HgClBr was studied experimentally, and its density equals 5.72 g/cm³.

As measured, V6Ga0.87Sb1.13 (cubic, calculated from X-ray cell) is found to have a density of 7.127 g/cm³.

CaLi0.5Re0.5O3 (perovskite, X-ray density) was studied experimentally, and its density equals 5.108 g/cm³.

HF (solid, 82 K) was studied experimentally, and its density equals 1.749 g/cm³.

Cu9Al4 (γ) was studied experimentally, and its density equals 6.65 g/cm³.

KYbSiS4 (monoclinic, calculated from X-ray cell) was studied experimentally, and its density equals 3.621 g/cm³.

Ni6Fe2(CO3)(OH)16(H2O)4 (R-3m, reevesite) was studied experimentally, and its density equals 2.87 g/cm³.

Y2S3 (δ) was studied experimentally, and its density equals 3.87 g/cm³.

As measured, MnNbO4 (P42/mnm, rutile, 293 K) is found to have a density of 5.02 g/cm³.

CsH (Fm-3m, rock salt) was studied experimentally, and its density equals 3.42 g/cm³.

As measured, H2O (ice, initial bulk density of shock-wave sample) is found to have a density of 0.915 g/cm³.

As measured, Cu (commercial grade, 873 K) is found to have a density of 8.68 g/cm³.

As measured, SmF3 (hexagonal) is found to have a density of 6.925 g/cm³.

As measured, Cs2SO4 (293 K) is found to have a density of 4.246 g/cm³.

Ga (orthorhombic) was studied experimentally, and its density equals 5.904 g/cm³.

As measured, BaFe0.5U0.5O3 (perovskite, from unit-cell volume) is found to have a density of 7.684 g/cm³.